| Material | Band gap (eV) |
|---|---|
| Co2Ge3Te3 | 0.77 |
| Li2ZnGeS4 | 4.07 |